Measured properties

NaHfF5 (incongruent) was studied experimentally, and its melting point equals 585 °C. As measured, Ta2O5 (rhombic) is found to have a melting point of 1785 °C. As measured, Rb5Zr4F21 is found to have a melting point of 412 °C. PtB (hexagonal, approximate) was studied experimentally, and its melting point equals 920 °C.